USb (Fm-3m, NaCl structure, type I antiferromagnet) | measured | Néel temperature 241.2 K
Fe2O3 (R-3c, hematite, bulk, approximate; weak ferromagnet between Morin and Néel temperatures) | measured | Néel temperature 950 K
Sr(Co0.5W0.5)O3 (perovskite) | measured | Néel temperature 22 K
Na2CoSiO4 (approximate) | measured | Néel temperature 4 K
Na2Fe2F7 | measured | Néel temperature 84 K
CrS (monoclinic) | measured | Néel temperature 450 K
Rb2FeF4 | measured | Néel temperature 56 K
Nd0.5Sr0.5MnO3 (transition from ferromagnetic metal to charge-ordered CE-type antiferromagnet) | measured | Néel temperature 150 K
TbMn2 (Fd-3m, C15) | measured | Néel temperature 40 K
EuCr0.4Fe0.6O3 | measured | Néel temperature 330 K
Ca0.85Sm0.15MnO3 | measured | Néel temperature 125 K
FeF2 (body-centred tetragonal magnetic ion lattice) | measured | Néel temperature 79 K
ErNi2Si2 | measured | Néel temperature 3 K
MnO2 (P42/mnm, rutile (β)) | measured | Néel temperature 91.9 K
CeIn3 (zero pressure) | measured | Néel temperature 10 K
Sr2MnWO6 (P21/c, double perovskite) | measured | Néel temperature 10 K
LaCrO3 (orthorhombic perovskite) | measured | Néel temperature 282 K
Bi2Sr4Fe3O12 (oxygen excess, amount unspecified (O12+x)) | measured | Néel temperature 40 K
UGeSe | measured | Néel temperature 40 K
Mn3Ge2 (transition from ferromagnetic to antiferromagnetic on cooling) | measured | Néel temperature 164 K
FeF2 | measured | Néel temperature 78.4 K
HoMn2Ge2 (Mn sublattice; ferromagnetic at low temperature) | measured | Néel temperature 403 K
NiVO3 (ilmenite) | measured | Néel temperature 153 K
EuSe (zero field) | measured | Néel temperature 4.6 K
FeCl2(H2O)4 (monoclinic; long-range magnetic ordering temperature) | measured | Néel temperature 1.097 K
FePS3 (C2/m, monoclinic, approximate) | measured | Néel temperature 120 K
CeOs4Sb12 (skutterudite, zero magnetic field) | measured | Néel temperature 0.9 K
GdBa2Cu3O7 (Gd moment ordering, oxygen-deficient O(7-delta), same for metal or insulator) | measured | Néel temperature 2.2 K
NiO (rocksalt) | measured | Néel temperature 523 K
CrVO4 | measured | Néel temperature 50 K
CeB6 (Pm-3m, CaB6 type) | measured | Néel temperature 2.31 K
HoRhSi (Pnma, TiNiSi type) | measured | Néel temperature 11 K